Laboratory data

LiIO3 (clamped, in the basal plane) was studied experimentally, and its static permittivity equals 8.
Lu2O3 (film, ALD film 3-30 nm on Si) was studied experimentally, and its static permittivity equals 11.
As measured, KCl (temperature doubtful, printed as about 20 K) is found to have a static permittivity of 4.68.
Ba0.79Sr0.21Ti5O11 (ceramic, at 10 GHz, hot pressed) was studied experimentally, and its static permittivity equals 42.
TiO2 (polycrystal, at 1 MHz, 298 K) was studied experimentally, and its static permittivity equals 96.
As measured, SrTiO3 (bulk, paraelectric) is found to have a static permittivity of 320.
LiIO3 (α, neither constant stress nor constant strain, along a, 273 K) was studied experimentally, and its static permittivity equals 8.25.
As measured, Sr(Er0.5Ta0.5)O3 (ceramic, perovskite, microwave frequency) is found to have a static permittivity of 27.
ZnAl2O4 (ceramic, at microwave frequency) was studied experimentally, and its static permittivity equals 8.5.
LiF was studied experimentally, and its static permittivity equals 8.8.
CaCO3 (R-3c, calcite, long-wave electrical value, along c) was studied experimentally, and its static permittivity equals 8.
As measured, LiIO3 (point group 6, constant strain, along c) is found to have a static permittivity of 6.